Laboratory data

| composition | static permittivity, experimental |
|---|---|
| Pb(Ti0.48Zr0.52)O3 (ceramic, poled, perpendicular to poling axis, constant strain (clamped)) | 612 |
| LaYO3 (film, La2O3 and Y2O3 combined 1:1) | 29 |
| BaSm2Ti5O14 (ceramic, at microwave frequency) | 77 |
| Ba2Ti9O20 (ceramic, at 4 GHz, 81.8 mol% TiO2) | 39.8 |
| ZnS (P63mc, wurtzite, average over directions, 300 K) | 9.6 |
| Al2O3 (ceramic, 99.9% purity, at 1 MHz) | 10.1 |
| LiTaO3 (clamped (constant strain), along c) | 43 |
| Ca0.68Nd0.08Sm0.2Ti0.8Al0.2O3 (ceramic, at microwave frequency) | 58 |
| CdTe (approximate, below 100 kHz) | 11 |
| K0.46Na0.54NbO3 (ceramic, K4CuNb8O23-added (hard), poled ceramic, free (constant stress), along poling axis) | 290 |
| Yb2BaCu0.5Zn0.5O5 (ceramic, at microwave frequency) | 14.2 |
| ((K0.5Na0.5)(Nb0.965Sb0.035)O3)0.96(CaZrO3)0.01((Bi0.5K0.5)HfO3)0.03 (ceramic, 001-textured, F001 98%, approximate) | 2100 |
| BaTiO3 (ceramic, perovskite, tetragonal, clamped (constant strain), poled, along perpendicular to poling) | 1115 |
| ZnO (P63mc, wurtzite, low frequency, along a) | 7.8 |
| BaZr0.05Zn0.32Ta0.63O3 (ceramic, at microwave frequencies) | 30 |
| C (diamond II) | 5.5 |
| K0.465Na0.465Li0.05Ag0.02Nb0.95Ta0.05O3 (ceramic, perovskite, at 1 kHz, 298 K) | 930 |
| SmZn0.5Ti0.5O3 (ceramic, microwave frequency) | 31 |
| GaAs (microwave frequencies) | 13.2 |
| Al2O3 (R-3c, ceramic, α (corundum), at 1 MHz, 99.9% alumina, grain size 15-45 um, 298 K) | 10.1 |
| KSr2Nb5O15 (unclamped, along a) | 1200 |
| La0.6667Ca0.6667Zr0.3333Ti0.3333O3 (ceramic, at microwave frequency) | 18 |
| MgO (Fm-3m, halite) | 9.7 |
| Hf0.63Zr0.37O2 (film, monoclinic) | 25 |
| SrHfO3 (ceramic, at 1 MHz, made from nanocrystalline powders) | 31 |
| Al2O3 (R-3c, ceramic, α (corundum), at 1 MHz, 99.5% Al2O3 ceramic) | 10.6 |
| Si3N4 (amorphous, film, low-frequency, LPCVD) | 7 |
| Al2O3 (ceramic, at 1 MHz, weak field, 298 K) | 8.6 |
| KNbO3 (orthorhombic, clamped, along y, 298 K) | 780 |
| Ba0.7Ca0.3Fe0.5Nb0.5O3 (ceramic, at 7.8 GHz) | 57.7 |
| Ba(Mg0.3333Ta0.5667W0.05Ti0.05)O3 (ceramic, at microwave frequency) | 20 |
| CaCO3 (aragonite, along a) | 9.8 |